Reported measurements

[experimental] SiC (ceramic, liquid metal, hot-pressed SiC, with Ag, 1283 K): work of adhesion = 0.191 J/m²
[experimental] Al2O3 (liquid metal, at metal's melting point, with In): work of adhesion = 0.245 J/m²
[experimental] C (diamond, liquid metal, with Ge, 1423 K): work of adhesion = 0.34 J/m²
[experimental] C (diamond, liquid alloy, with Ag0.999Ti0.001, 1273 K): work of adhesion = 1.555 J/m²
[experimental] C (Fd-3m, diamond, liquid metal, with Ge, 1373 K): work of adhesion = 0.145 J/m²
[experimental] BN (hexagonal, liquid metal, with Ni, 1773 K): work of adhesion = 2.15 J/m²
[experimental] C (graphite, liquid metal, with Pt, 2073 K): work of adhesion = 1.83 J/m²
[experimental] Al2O3 (sapphire, liquid metal, Ti-rich reaction layer at interface, corrected to 1500 C, with Ni0.9901Ti0.0099, 1773 K): work of adhesion = 1.64 J/m²
[experimental] MgO ((111) face, liquid metal, from contact angle, with Pb, 873 K): work of adhesion = 0.063 J/m²
[experimental] ZrB2 (liquid metal, in argon, with Fe): work of adhesion = 1.41 J/m²
[experimental] Pd (liquid metal, with Hg, 298 K): work of adhesion = 0.72 J/m²
[experimental] Al2O3 (R-3c, (0001) face, α, liquid metal, with Ni): work of adhesion = 1.61 J/m²
[experimental] Al2O3 (solid metal, with Ni): work of adhesion = 0.645 J/m²
[experimental] TiO1.14 (liquid metal, with Cu): work of adhesion = 1.46 J/m²
[experimental] ZrB2 (liquid metal, argon, with Co): work of adhesion = 2.1 J/m²
[experimental] TiB2 (liquid metal, with Fe): work of adhesion = 1.65 J/m²
[experimental] SiC (ceramic, liquid metal with 1.1 at% Si, hot-pressed SiC with B4C, with Cu, 1408 K): work of adhesion = 0.344 J/m²
[experimental] WC (liquid metal, nonreactive, with Cu, 1373 K): work of adhesion = 2.5 J/m²
[experimental] BN (cubic, liquid metal, in vacuum, with Cu, 1373 K): work of adhesion = 0.36 J/m²
[experimental] C ((111) face, diamond, liquid metal, face roughness Ra 0.051 um, with Sn, 1373 K): work of adhesion = 0.066 J/m²
[experimental] TiC (ceramic, liquid metal, from contact angle and surface tension, with Mg, 1023 K): work of adhesion = 0.416 J/m²
[experimental] Al2O3 (liquid Cu containing 10^-2 at.% oxygen, with Cu): work of adhesion = 0.9 J/m²
[experimental] TiC (ceramic, liquid metal, reactive wetting, after 120 min in argon, with Al0.964Cu0.036, 1273 K): work of adhesion = 1.483 J/m²
[experimental] C (Fd-3m, diamond, liquid metal, with Sn, 1273 K): work of adhesion = 0.19 J/m²
[experimental] ThO2 (liquid metal, with Fe): work of adhesion = 0.9 J/m²
[experimental] Y2O3 (liquid metal, oxygen partial pressure 1e-23 Pa, strongly hypostoichiometric oxide Y2O(3-x), with U, 1673 K): work of adhesion = 2.585 J/m²
[experimental] SiC (ceramic, liquid metal, hot-pressed SiC, with Fe, 1873 K): work of adhesion = 2.334 J/m²
[experimental] BN (cubic, liquid alloy, Cu + 20 wt.% Sn, in vacuum, with Cu0.882Sn0.118, 1223 K): work of adhesion = 0.2 J/m²
[experimental] C (Fd-3m, diamond, liquid metal, with Cu, 1273 K): work of adhesion = 0.23 J/m²
[experimental] BN (cubic, liquid metal, with Cu, 1373 K): work of adhesion = 0.36 J/m²
[experimental] BN (cubic, liquid metal, with Au, 1373 K): work of adhesion = 0.175 J/m²
[experimental] C (graphite, liquid metal, with Cu, 1373 K): work of adhesion = 0.315 J/m²